## MgPtCl6(H2O)6 (trigonal)
Lab-measured results
density: 2.7 g/cm³

## W (bcc, wire)
Lab-measured results
density: 19 g/cm³

## CeB6
Lab-measured results
density: 4.8 g/cm³

## GeS2 (α (high-temperature form))
Lab-measured results
density: 2.9 g/cm³

## Sm0.20Y0.80S
Lab-measured results
density: 5.2 g/cm³

## CsCl (initial density of shock specimen)
Lab-measured results
density: 4 g/cm³

## PbTe (Fm-3m, NaCl structure)
Lab-measured results
density: 8.2 g/cm³

## WC (simple hexagonal, theoretical density from lattice constants)
Lab-measured results
density: 16 g/cm³

## LiCl (100 K)
Lab-measured results
density: 2.1 g/cm³

## PuFe2 (Fd-3m, Cu2Mg type)
Lab-measured results
density: 13 g/cm³

## NH4N(NO2)2 (solid, theoretical maximum density)
Lab-measured results
density: 1.8 g/cm³

## TeO2 (tellurite)
Lab-measured results
density: 5.9 g/cm³